compound & method & thermal conductivity [W/(m K)] \\
\hline
Pd (273 to 373 K) & experiment & 70 \\
Se (polycrystal, hexagonal, 298 K) & experiment & 2.1 \\
(NbSe4)3I (0.35 mm thick sample, about 20% absolute uncertainty, along c, 298 K) & experiment & 14 \\
Ti (polycrystal, commercial tube material, below 80 C) & experiment & 16 \\